compound	activation energy of diffusion (experimental) [kJ/mol]
Al0.9852Zn0.0148 (polycrystal, for Zn, 673 to 837 K)	116.9